formula, source, bond length [Å]
"LiH2PO3 (Pna21, shortest of three P-O distances, for P-O)", experimental, 1.5
"Cs6C60 (Im-3, bcc, for C-Cs)", experimental, 3.4
"Cr2NiO4 (Fd-3m, spinel, for Ni-O)", experimental, 1.9
"Fe40Ni40P20 (amorphous, for Ni-P, 298 K)", experimental, 2.3
"Al2Si2O5(OH)4 (kaolinite, mean of tetrahedron, site Si1, for Si-O)", experimental, 1.6
"TlBi (Pm-3m, CsCl type, for Tl-Bi)", experimental, 3.5
"CdTe (P63mc, wurtzite, average over the four bonds, for Cd-Te)", experimental, 2.8
BiOCl (for Bi-O), experimental, 2.3
"Co (amorphous, film, first peak of W(r), for Co-Co, 77 K)", experimental, 2.5
"MoS2 (CdX2 type (layered), for Mo-S)", experimental, 2.4
"Ca3Al2Si3O12 (Ia-3d, garnet, X site, shorter of two sets of four, for Ca-O)", experimental, 2.3
"SmMn2Si2 (I4/mmm, polycrystal, ThCr2Si2 type, intralayer distance, for Mn-Mn)", experimental, 2.8